Laboratory data

UO2 (tritium, neutron-irradiated, for H, 773 to 1273 K) by measurement -> diffusion prefactor D0 0.12 cm²/s